Measured properties

[measured] GaN (film, n-type, effective zero-bias barrier, annealed at 60 C, with Ti): Schottky barrier for electrons = 250 meV
[measured] MoS2 (monolayer, approximate, transistor contact, with Al): Schottky barrier for electrons = 50 meV
[measured] CdS (film, Pb-CdS-Pb tunnel junction, low temperature, in dark, with Pb): Schottky barrier for electrons = 20 meV
[measured] GaN (film, n-type, effective zero-bias barrier, annealed at 230 C and above, with Ti): Schottky barrier for electrons = 450 meV
[measured] MoS2 (average of 100 local tip contacts, exfoliated multilayer, pristine surface, with Pt, 300 K): Schottky barrier for electrons = 300 meV